Measured properties

- ZrB2 (298 K): formation enthalpy (lab-measured) -76.7 kcal/mol
- Zr(OH)4(H2O)2 (298 K): formation enthalpy (lab-measured) -554.2 kcal/mol
- HBO2 (I, 298.15 K): formation enthalpy (lab-measured) -192.3 kcal/mol
- SrWO4 (298 K): formation enthalpy (lab-measured) -398.3 kcal/mol
- Zn(OH)2 (crystalline state marked uncertain, 298 K): formation enthalpy (lab-measured) -153.5 kcal/mol
- Ga2O3 (298 K): formation enthalpy (lab-measured) -260.3 kcal/mol
- Ta2O5 (298 K): formation enthalpy (lab-measured) -488.8 kcal/mol